Measured properties

| formula | unit cell, experimental |
|---|---|
| UGa3 (Pm-3m, Cu3Au type) | a = 4.249 Å |
| NaO2 (orthorhombic) | a = 4.26 Å, b = 5.54 Å, c = 3.44 Å |
| KH2PO4 (tetragonal, larger cell rotated 45 degrees, 123 K) | a = 10.495 Å |
| Ca (Im-3m, γ, bcc, high-temperature phase, stable above 1010 K) | a = 4.48 Å |
| TmMnO3 (P63cm, hexagonal) | a = 6.092 Å, c = 11.37 Å |
| Bi16.3Co8.9O40 (I23, powder, gamma-Bi2O3 type (bcc), oxygen content nominal, 40-delta with delta undetermined) | a = 10.199 Å |
| PbS (cubic, 299 K) | a = 5.936 Å |
| Mg2SiO4 (forsterite, mineral, 0-10 mol% fayalite) | a = 6 Å, b = 4.78 Å, c = 10.28 Å |
| Ba2BiIrO6 (rhombohedral, hexagonal axes, 300 K) | a = 6.001 Å, c = 14.75 Å |
| ZrNi2Ga (Fm-3m, polycrystal, L2_1 Heusler, 300 K) | a = 6.098 Å |
| Gd3Ga5O12 (Ia-3d, garnet) | a = 12.39 Å |
| Rh50Al46Cu4 (Pm-3m, CsCl-type B2) | a = 2.973 Å |